{"formula": "Al2O3 (ceramic, 99% grade alumina, typical value)", "source": "measured", "thermal conductivity [W/(m K)]": 29}
{"formula": "Sn (along c, 400 K)", "source": "measured", "thermal conductivity [W/(m K)]": 48}
{"formula": "AlN (packaging material)", "source": "measured", "thermal conductivity [W/(m K)]": 170}
{"formula": "BN (ceramic, parallel to hot-pressing direction, 573 K)", "source": "measured", "thermal conductivity [W/(m K)]": 15.1}
{"formula": "PbS (Fm-3m, rock-salt, undoped, 298 K)", "source": "measured", "thermal conductivity [W/(m K)]": 2.8}
{"formula": "SiO2 (amorphous, vitreous silica, 150 K)", "source": "measured", "thermal conductivity [W/(m K)]": 0.8}
{"formula": "InP (cubic, 300 K)", "source": "measured", "thermal conductivity [W/(m K)]": 68}
{"formula": "Si3N4 (ceramic, β, hot-pressed without additives, over 98% dense, 1000 K)", "source": "measured", "thermal conductivity [W/(m K)]": 21}
{"formula": "CoSb3 (polycrystal, skutterudite, grain size about 100 nm, SPS at 400 C, 98% dense, 298 K)", "source": "measured", "thermal conductivity [W/(m K)]": 2.9}
{"formula": "C (monolayer, graphene, single layer, CVD grown, in the basal plane)", "source": "measured", "thermal conductivity [W/(m K)]": 1689}
{"formula": "Mo (293 K)", "source": "measured", "thermal conductivity [W/(m K)]": 146.5}
{"formula": "CdS (impurities at least 1e16 cm-3, along c, 300 K)", "source": "measured", "thermal conductivity [W/(m K)]": 20}
{"formula": "SiC (ceramic, alpha, sintered, >98 wt% SiC, bulk density 3.14-3.18 g/cm3, 473 K)", "source": "measured", "thermal conductivity [W/(m K)]": 66.9}
{"formula": "C (Fd-3m, diamond, type IIb, 150 K)", "source": "measured", "thermal conductivity [W/(m K)]": 3300}
{"formula": "MgAl2O4 (ceramic, spinel, 0% porosity, 873 K)", "source": "measured", "thermal conductivity [W/(m K)]": 7.95}
{"formula": "Lu (hexagonal, 298 K)", "source": "measured", "thermal conductivity [W/(m K)]": 16.4}
{"formula": "Si3N4 (ceramic, β, typical recommended value, 298 K)", "source": "measured", "thermal conductivity [W/(m K)]": 28}
{"formula": "Nb2AlC (298 K)", "source": "measured", "thermal conductivity [W/(m K)]": 23}
{"formula": "Au0.703Cu0.297 (composition read as wt%, 273 K)", "source": "measured", "thermal conductivity [W/(m K)]": 56}
{"formula": "Cu (573 K)", "source": "measured", "thermal conductivity [W/(m K)]": 367}
{"formula": "Cu3SbSe4 (polycrystal, spark plasma sintered, 100 nm grains, 550 K)", "source": "measured", "thermal conductivity [W/(m K)]": 0.761}
{"formula": "(LaS)1.14NbS2 (polycrystal, lattice part, out-of-plane direction of sintered sample, along c, 950 K)", "source": "measured", "thermal conductivity [W/(m K)]": 0.52}
{"formula": "BeAl2O4", "source": "measured", "thermal conductivity [W/(m K)]": 23}
{"formula": "CrMnFeCoNi (total, approximate value, 298 K)", "source": "measured", "thermal conductivity [W/(m K)]": 10}
{"formula": "CaSO4 (anhydrite, mineral cement in sandstone, 293 K)", "source": "measured", "thermal conductivity [W/(m K)]": 6.3}
{"formula": "Nb (298 K)", "source": "measured", "thermal conductivity [W/(m K)]": 46.1}
{"formula": "Hf (473 K)", "source": "measured", "thermal conductivity [W/(m K)]": 21.5}
{"formula": "AlN (amorphous, film, 100 nm sputtered film, in-plane, converted from thermal diffusivity, 298 K)", "source": "measured", "thermal conductivity [W/(m K)]": 5.6}
{"formula": "BeO (ceramic, sintered, 0% porosity, 400 K)", "source": "measured", "thermal conductivity [W/(m K)]": 230}
{"formula": "Pb (highest-purity specimen, 300 K)", "source": "measured", "thermal conductivity [W/(m K)]": 35}
{"formula": "Bi (approximate)", "source": "measured", "thermal conductivity [W/(m K)]": 8}
{"formula": "Ni (773 K)", "source": "measured", "thermal conductivity [W/(m K)]": 62}